Task: give the experimental result for NiAs2 (Pnnm, at 640 nm, rammelsbergite, R2, polished section).
Answer: reflectance 57 %